Reported measurements

compound	unit cell (experimental)
LiZr2(PO4)3 (R-3c, powder, α, Nasicon type, 673 K)	a = 8.84 Å, c = 22.29 Å
Ca4Mg(UO2)2(CO3)6F2(H2O)17 (albrechtschraufite, triclinic cell)	b = 13.42 Å
BaFe1.8Co0.2As2 (I4/mmm, ThCr2Si2 type)	a = 3.96 Å, c = 12.98 Å
Pr3Ge2S8I (monoclinic)	a = 15.98 Å, b = 7.88 Å, c = 10.93 Å
CoCl2 (R-3m, CdCl2 type)	a = 3.54 Å
Be (Im-3m, β, bcc, phase stable above 1270 C)	a = 2.55 Å
H (Fm-3m, α, fcc, below -271.9 C)	a = 5.34 Å
BaPr2Se4 (I-43d, Th3P4 type)	a = 9.15 Å
SiO2 (high quartz (β), 848 K)	a = 5 Å, c = 5.46 Å
VCl3 (R-3)	a = 6.04 Å, c = 17.45 Å
MgO	a = 4.21 Å
CoZn13 (ζ)	a = 13.31 Å, b = 7.54 Å, c = 4.99 Å